According to lab measurements, Fe0.942Si0.058 (for Fe, 1173 to 1523 K) has a diffusion prefactor D0 of 63.2 cm²/s.
In the laboratory, Fe (γ (fcc), interstitial diffusion, for C) shows a diffusion prefactor D0 of 0.1 cm²/s.
According to lab measurements, NaCl (for Mn, 670 to 970 K) has a diffusion prefactor D0 of 0.0001 cm²/s.
In the laboratory, Ti (β, for H) shows a diffusion prefactor D0 of 0.00195 cm²/s.